Measured properties

composition, source, density [g/cm³]
"CH (amorphous, film, diamondlike carbon, a-C:H, H/C 1.0, single ion beam CH4)", measured, 1.8
CeSi2 (I41/amd), measured, 5.4
"SiO2 (amorphous, oxidized SiCl4 silica (type IV))", measured, 2.2
As (at STP), measured, 5.7
"Mg3Si4O10(OH)2 (talc, pigment, specific gravity)", measured, 2.8
"BaAl2Si3O10(H2O)4 (P-421m, edingtonite, tetragonal, natural mineral, Old Kilpatrick, minor Ca, Na, K)", measured, 2.7
CuSO4(H2O)5, measured, 2.3
Dy (initial density of shock samples), measured, 8.5
"Pb2V3Se5O18 (orthorhombic, calculated from X-ray cell)", measured, 5
Mg3Al2(SiO4)3 (pyrope), measured, 3.5
CsMnCl3(H2O)2 (Pcca), measured, 2.9
RhBe2, measured, 6.8
"PbCO3 (Pnma, cerussite, specific gravity of mineral)", measured, 6.5
"Nb2O5 (C2/c, B)", measured, 5.3
"Ca(Li2Al)Al6(Si6O18)(BO3)3(OH)3F (liddicoatite, specific gravity, natural mineral)", measured, 3
"CoSiF6(H2O)6 (trigonal, 292 K)", measured, 2.1